| formula | linear thermal expansion coefficient [10⁻⁶/K], experimental |
|---|---|
| Al0.9964Zr0.0036 (polycrystal, rapidly quenched foil, 1.2 wt% Zr, 423 K) | 23.04 |
| Al2O3 (ceramic, commercial 99% alumina ceramic, 298 to 1273 K) | 9.2 |
| Al2O3 (in the basal plane, 273 to 500 K) | 6.1 |
| Fe (773 K) | 17 |
| Mn0.810Ni0.190 (well-annealed alloy, 400 K) | 34.8 |
| Pt0.678Rh0.322 (633 K) | 9.28 |
| GeO2 (form with six-coordinated Ge) | 4.5 |
| ZrB2 (hexagonal) | 6.2 |
| Ir (mean coefficient, 1273 K) | 7.91 |
| C (Fd-3m, diamond, gem-quality, 1175 K) | 4.8 |
| C (diamond) | 1.17 |
| CaF2 (Fm-3m, fluorite) | 18.85 |
| Zr2O(PO4)2 (powder, β, along a, 298 to 1273 K) | 3.9 |
| ZrB2 (ceramic, hot-pressed, bulk density 5.80 g/cm3) | 6.3 |
| Fe2O3 (R-3c, hematite, in the basal plane, 298 K) | 11.72 |
| Se (trigonal, in the basal plane) | 74.09 |
| BaTiO3 (mean linear, 273 to 1273 K) | 10 |
| MnSe (Fm-3m, α, NaCl type, 723 to 983 K) | 14.3 |
| Nb3Sn (chemically deposited on wire) | 7.1 |
| W (2300 to 2600 K) | 8 |
| ZrV2O7 (cubic, high-temperature 1x1x1, above 375 K, approximate) | -4.5 |
| Ni0.909Zn0.091 (provisional value, well-annealed, 293 K) | 17.2 |
| Ge (Fd-3m, diamond, 150 K) | 4.1 |
| Be2C (ceramic, 2 to 12 wt% impurities or additives, over 90% dense, 298 to 872 K) | 10.1 |
| Pd (mean up to 100 C) | 11.7 |
| Al2O3 (ceramic, nominally 99.5% pure, 298 to 1073 K) | 7.9 |
| Ta (99.5% purity) | 6.5 |
| Al (nominal value, 300 K) | 24 |
| Na2WO4 (300 K) | 18.2 |
| Y3Al5O12 (Ia-3d, garnet, Nd-doped laser crystal) | 8.3 |
| Al0.9908Mo0.0092 (rapidly quenched foil, 3.2 wt% Mo, 293 K) | 18.64 |
| SmS (200 K) | 11.3 |